{"formula": "TbCo2Ge2 (I4/mmm, powder, ThCr2Si2 type)", "source": "lab-measured", "Néel temperature [K]": 32}
{"formula": "SmH2 (Fm-3m, fluorite type)", "source": "lab-measured", "Néel temperature [K]": 9.6}
{"formula": "UOTe (approximate)", "source": "lab-measured", "Néel temperature [K]": 157}
{"formula": "MnCl2(H2O)2 (C2/m)", "source": "lab-measured", "Néel temperature [K]": 6.7}
{"formula": "Gd0.42Dy0.58", "source": "lab-measured", "Néel temperature [K]": 217}
{"formula": "MnTiO3 (MnTiO3 II (corundum structure), high-pressure phase quenched to ambient)", "source": "lab-measured", "Néel temperature [K]": 24}
{"formula": "Sm0.1Ca0.6Sr0.3MnO3 (C-type AFM, major phase (about 95% of volume), first-order, with Pnma to P21/m transition)", "source": "lab-measured", "Néel temperature [K]": 150}
{"formula": "FePO4", "source": "lab-measured", "Néel temperature [K]": 25}
{"formula": "CeZn", "source": "lab-measured", "Néel temperature [K]": 36}
{"formula": "SmRh4B4", "source": "lab-measured", "Néel temperature [K]": 0.87}
{"formula": "Cu2OCl2 (approximate value)", "source": "lab-measured", "Néel temperature [K]": 70}
{"formula": "K2IrCl6 (face-centered cubic)", "source": "lab-measured", "Néel temperature [K]": 3}